Laboratory data

[lab-measured] MgSiO3 (Pbca, enstatite (orthopyroxene), 290 K): density = 3204 kg/m³
[lab-measured] Zn: density = 7197 kg/m³
[lab-measured] Ce (cubic, 293 K): density = 6770 kg/m³
[lab-measured] ZrMo2 (Fd-3m, polycrystal, C15 Laves, theoretical density from lattice constant): density = 8605 kg/m³
[lab-measured] Al2O3 (R-3c, corundum, 293 K): density = 3965 kg/m³
[lab-measured] BaSO4 (baryte): density = 4500 kg/m³
[lab-measured] FeCl3 (hexagonal, 298 K): density = 2898 kg/m³
[lab-measured] ZrB2 (hexagonal): density = 6170 kg/m³
[lab-measured] SiC (α, 298 K): density = 3220 kg/m³
[lab-measured] CuFeS2 (I-42d, chalcopyrite): density = 4100 kg/m³
[lab-measured] Bi (polycrystal, 500 K): density = 9710 kg/m³
[lab-measured] Ce (293 K): density = 6901 kg/m³